Experimental results

## Be3Al2Si6O18 (P6/mcc, beryl, sample of density 2.698 g/cm3, Hill average from single-crystal elastic constants, 298 K)
Lab-measured results
Poisson's ratio: 0.309

## Mg2SiO4 (polycrystal, orthorhombic, isotropic average from single-crystal data, 293 K)
Lab-measured results
Poisson's ratio: 0.239